Laboratory data

As measured, Ba0.7Bi0.15K0.15TiO3 (ceramic, perovskite) is found to have a ferroelectric Curie temperature of 168 °C.

Ba0.4Sr0.6TiO3 was studied experimentally, and its ferroelectric Curie temperature equals -65 °C.

As measured, BaTiO3 (ceramic, tetragonal, approximate, tetragonal to cubic) is found to have a ferroelectric Curie temperature of 120 °C.

As measured, K0.5Na0.5NbO3 (ceramic, tetragonal to cubic, at 100 kHz) is found to have a ferroelectric Curie temperature of 425 °C.

BaTiO3 (zero-field transition temperature) was studied experimentally, and its ferroelectric Curie temperature equals 108 °C.

KNbO3 (to tetragonal P4mm) was studied experimentally, and its ferroelectric Curie temperature equals 410 °C.

As measured, BaTiO3 (ceramic, approximate value) is found to have a ferroelectric Curie temperature of 120 °C.

Pb(Ni0.3333Nb0.6667)O3 (pseudocubic perovskite, relaxor) was studied experimentally, and its ferroelectric Curie temperature equals -150 °C.

As measured, Sr0.07K0.45Bi0.47TiO3 (ceramic) is found to have a ferroelectric Curie temperature of 296 °C.

Ba0.14K0.4Bi0.44TiO3 (ceramic, perovskite) was studied experimentally, and its ferroelectric Curie temperature equals 290 °C.

Pb0.5Ba0.5Nb2O6 (ceramic) was studied experimentally, and its ferroelectric Curie temperature equals 315 °C.

Sr2KNb5O15 was studied experimentally, and its ferroelectric Curie temperature equals 145 °C.

As measured, LiNbO3 (undoped) is found to have a ferroelectric Curie temperature of 1150 °C.

Bi0.5Na0.5TiO3 (perovskite, approximate value) was studied experimentally, and its ferroelectric Curie temperature equals 320 °C.

PbMg0.2233Nb0.4467Ti0.33O3 (tetragonal to cubic transition, relaxor) was studied experimentally, and its ferroelectric Curie temperature equals 144 °C.

K0.472625Na0.472625Li0.04975Ba0.005Sb0.04975Nb0.94525Ti0.005O3 (ceramic, perovskite) was studied experimentally, and its ferroelectric Curie temperature equals 344 °C.

As measured, BiFeO3 is found to have a ferroelectric Curie temperature of 860 °C.

As measured, (K0.38Na0.52Li0.04)(Nb0.86Ta0.10Sb0.04)O2.97 (ceramic, perovskite) is found to have a ferroelectric Curie temperature of 276 °C.

(NH4)2SO4 (approximate, on cooling) was studied experimentally, and its ferroelectric Curie temperature equals -50 °C.

As measured, Pb0.91La0.09Zr0.65Ti0.35O3 (ceramic) is found to have a ferroelectric Curie temperature of 80 °C.

As measured, SrBi4Ti4O15 (ceramic, Aurivillius, orthorhombic, at 100 kHz, 98% dense) is found to have a ferroelectric Curie temperature of 539 °C.

K0.5Na0.5NbO3 (perovskite, approximate) was studied experimentally, and its ferroelectric Curie temperature equals 420 °C.

As measured, FeS is found to have a ferroelectric Curie temperature of 137 °C.

Pb(Mg0.3333Nb0.6667)0.142Zr0.416Ti0.442O3 (ceramic, perovskite) was studied experimentally, and its ferroelectric Curie temperature equals 328 °C.

As measured, ((K0.5Na0.5)0.95Li0.05Nb0.93Sb0.07O3)0.96(BaZrO3)0.04 (ceramic, perovskite, R-T coexistence) is found to have a ferroelectric Curie temperature of 197 °C.

BaTiO3 (perovskite, upper limit of tetragonal P4mm ferroelectric phase) was studied experimentally, and its ferroelectric Curie temperature equals 120 °C.

K3Li2Ta5O15 (tungsten bronze) was studied experimentally, and its ferroelectric Curie temperature equals -266 °C.

PbTi0.4Mn0.402W0.198O3 (ceramic, rhombohedral distorted perovskite) was studied experimentally, and its ferroelectric Curie temperature equals 280 °C.

Ba0.3Sr0.7TiO3 (film, perovskite, temperature of dielectric constant maximum) was studied experimentally, and its ferroelectric Curie temperature equals -50 °C.

AgVO3 was studied experimentally, and its ferroelectric Curie temperature equals 180 °C.

Pb0.93La0.07Zr0.65Ti0.35O3 (ceramic) was studied experimentally, and its ferroelectric Curie temperature equals 150 °C.

As measured, Pb(Zr0.53Ti0.47)O3 (ceramic, sol-gel) is found to have a ferroelectric Curie temperature of 396 °C.